compound, source, unit cell
"YAl (orthorhombic, TlI type)", measured, "a = 11.52 Å, b = 3.88 Å, c = 4.38 Å"
CsI (Pm-3m), measured, a = 4.57 Å
ZnSnAs2 (tetragonal), measured, "a = 5.85 Å, c = 11.71 Å"
"(NH4)2SO4 (mascagnite, arcanite type)", measured, "a = 7.78 Å, b = 5.99 Å, c = 10.64 Å"
ZrCl3 (β-TiCl3 type), measured, c = 6.14 Å
"Sr2FeMoO6 (I4/mmm, double perovskite, 298 K)", measured, "a = 5.58 Å, c = 7.89 Å"
CrSi (cubic), measured, a = 4.63 Å
VOSO4(H2O)5 (minasragrite), measured, "a = 12.95 Å, b = 9.75 Å, c = 7 Å"
CaSO4 (anhydrite), measured, "a = 6.99 Å, b = 7 Å, c = 6.25 Å"
"Al72Ni20Co8 (decagonal quasicrystal, rounded period along tenfold axis, along c)", measured, c = 4 Å
CuAl6(PO4)4(OH)8(H2O)4 (turquois), measured, "a = 7.42 Å, b = 7.63 Å, c = 9.91 Å"
"Nb2N (film, hexagonal, grown on MgO (100) at 10 mTorr)", measured, "a = 3.16 Å, c = 4.9 Å"